{"formula": "Al", "source": "lab-measured", "bulk modulus [GPa]": 77.8}
{"formula": "MgAl2O4 (adiabatic, 750 K)", "source": "lab-measured", "bulk modulus [GPa]": 197.7}
{"formula": "Mo (Im-3m, bcc)", "source": "lab-measured", "bulk modulus [GPa]": 285}
{"formula": "Al2O3 (adiabatic, isotropic average from single-crystal moduli, 300 K)", "source": "lab-measured", "bulk modulus [GPa]": 253.6}
{"formula": "Nb", "source": "lab-measured", "bulk modulus [GPa]": 169}
{"formula": "BeO (P63mc, bromellite, wurtzite, assuming K' = 4)", "source": "lab-measured", "bulk modulus [GPa]": 212}
{"formula": "Fe2SiO4 (Fd-3m, γ (spinel), isothermal, Birch-Murnaghan fit with K' fixed at 4)", "source": "lab-measured", "bulk modulus [GPa]": 197}
{"formula": "Sr (isothermal, 298 K)", "source": "lab-measured", "bulk modulus [GPa]": 12.08}
{"formula": "Mg3Al2Si3O12 (Ia-3d, pyrope, adiabatic, Voigt-Reuss-Hill average, 298 K)", "source": "lab-measured", "bulk modulus [GPa]": 176.6}
{"formula": "TiO2 (polycrystal, tetragonal, 293 K)", "source": "lab-measured", "bulk modulus [GPa]": 206}
{"formula": "Yb (polycrystal, 300 K)", "source": "lab-measured", "bulk modulus [GPa]": 14.1}
{"formula": "Al2O3 (trigonal, Reuss value from single-crystal elastic constants, 298 K)", "source": "lab-measured", "bulk modulus [GPa]": 250.8}
{"formula": "SiO2 (quartz)", "source": "lab-measured", "bulk modulus [GPa]": 36.5}
{"formula": "Mo (293 K)", "source": "lab-measured", "bulk modulus [GPa]": 261}
{"formula": "NaAlSi2O6 (C2/c, jadeite, K' fixed at 4, 300 K)", "source": "lab-measured", "bulk modulus [GPa]": 129.2}
{"formula": "(NH4)2SO4 (orthorhombic, Reuss value from single-crystal elastic constants, 293 K)", "source": "lab-measured", "bulk modulus [GPa]": 21.5}
{"formula": "NaF (polycrystal, 298 K)", "source": "lab-measured", "bulk modulus [GPa]": 49}
{"formula": "ZrMo2O8 (δ)", "source": "lab-measured", "bulk modulus [GPa]": 19.1}
{"formula": "KBr (Pm-3m, CsCl structure, high-pressure phase, equation-of-state fit extrapolated to zero pressure)", "source": "lab-measured", "bulk modulus [GPa]": 17}
{"formula": "Cu0.9002Al0.0998", "source": "lab-measured", "bulk modulus [GPa]": 131.6}
{"formula": "MgO (Fm-3m, rocksalt, adiabatic)", "source": "lab-measured", "bulk modulus [GPa]": 163}
{"formula": "YH2", "source": "lab-measured", "bulk modulus [GPa]": 86.4}
{"formula": "NiS (P63/mmc, powder, NiAs type, isothermal)", "source": "lab-measured", "bulk modulus [GPa]": 156}
{"formula": "Zr", "source": "lab-measured", "bulk modulus [GPa]": 89.2}
{"formula": "Ba2DyAlO5 (ceramic)", "source": "lab-measured", "bulk modulus [GPa]": 68.9}
{"formula": "Cu (fcc)", "source": "lab-measured", "bulk modulus [GPa]": 141}
{"formula": "CaCO3 (R-3c, calcite, isothermal)", "source": "lab-measured", "bulk modulus [GPa]": 71.1}
{"formula": "SiO2 (quartz)", "source": "lab-measured", "bulk modulus [GPa]": 40}
{"formula": "Tl (I)", "source": "lab-measured", "bulk modulus [GPa]": 35.9}
{"formula": "CsBr (polycrystal, cubic, polycrystal average from single-crystal data, 293 K)", "source": "lab-measured", "bulk modulus [GPa]": 16}
{"formula": "SrO (Fm-3m, halite)", "source": "lab-measured", "bulk modulus [GPa]": 91}
{"formula": "GaP (F-43m, zincblende)", "source": "lab-measured", "bulk modulus [GPa]": 88.2}